Experimental results

- CdS (P63mc, wurtzite, constant stress, along a): static permittivity (experimental) 9.35
- CdTe (zincblende): static permittivity (experimental) 10.4
- SiO2 (quartz): static permittivity (experimental) 4.5
- Al2O3 (ceramic, at 1 MHz, 99% pure, 298 K): static permittivity (experimental) 9
- Ba4(La0.26Sm0.7Bi0.04)9.333Ti18O54 (ceramic, at 4.4 GHz): static permittivity (experimental) 88.4
- Al2O3 (ceramic, sintered substrate ceramic with minor oxide additives): static permittivity (experimental) 10
- La0.63Zr0.37O2 (film, at 1 kHz, annealed film): static permittivity (experimental) 10.5
- ZnAl2O4 (ceramic, microwave frequency, 97.0% dense): static permittivity (experimental) 9
- BaY0.3Bi0.2Nb0.5O3 (ceramic, microwave frequency): static permittivity (experimental) 44.6
- KCl (Fm-3m, NaCl type): static permittivity (experimental) 4.84
- Pb0.76Ca0.24TiO3 (ceramic, perovskite, along polarisation direction, constant stress assumed): static permittivity (experimental) 220
- Pb3O4 (P-4b2, at 400 MHz): static permittivity (experimental) 17.8
- LiBr (low temperature): static permittivity (experimental) 11.95
- Al2O3 (R-3c, ceramic, α (corundum), at 100 MHz, 99.9% alumina, grain size 15-45 um, 298 K): static permittivity (experimental) 10.1
- Mg2TiO4 (Fd-3m, ceramic, spinel, microwave frequency): static permittivity (experimental) 14.51
- Zn1.6Ti0.2Zr0.4Fe0.8O4 (β): static permittivity (experimental) 35